Experimental results

compound & method & linear thermal expansion coefficient [10⁻⁶/K] \\
\hline
ZnTe (283 K) & experiment & 8.19 \\
Er (along c, 298 K) & experiment & 20.9 \\
C (graphite, along c, 2000 K) & experiment & 32.1 \\
SiC (α, along c, 800 K) & experiment & 4.7 \\